Measured properties

## CaF2 (cubic, 293 K)
Measured results
thermal conductivity: 8.4 W/(m K)

## Bi2Te3 (lattice part, p-type, in the basal plane, 298 K)
Measured results
thermal conductivity: 1.31 W/(m K)

## Pb (rounded guide value)
Measured results
thermal conductivity: 35 W/(m K)

## Nd2Zr2O7 (Fd-3m, ceramic, pyrochlore, 1073 K)
Measured results
thermal conductivity: 1.6 W/(m K)